Measured properties

composition & method & formation enthalpy [kJ/mol] \\
\hline
Fe2O3 (gamma, 298 K) & experiment & -804 \\
SeO2 (298 K) & experiment & -225.35 \\
DyCl2 (298 K) & experiment & -693 \\
FeSO4 (298.15 K) & experiment & -928.85 \\
TiB (298 K) & experiment & -171.5 \\
Hg2Br2 (tetragonal) & experiment & -206.9 \\
UO2 (298.15 K) & experiment & -1080 \\
AgCNO (fulminate, 298 K) & experiment & 182 \\